Reported measurements

| formula | thermal conductivity [W/(m K)], lab-measured |
|---|---|
| PbSe (Fm-3m, rock-salt, undoped, 298 K) | 2.1 |
| W (1873 K) | 104 |
| Mg1.84Fe0.16SiO4 (polycrystal, olivine, total conductivity, 298 K) | 5.2 |
| Sb2Te3 (bulk sample) | 1.7 |
| AlN (P63mc, ceramic, wurtzite, sintered with CaF2-YF3 additive, 1650 C) | 187 |
| Tm (along c, 80 K) | 19 |
| Zr (1273 K) | 26 |
| AgCl (fcc, 84 K) | 3.4 |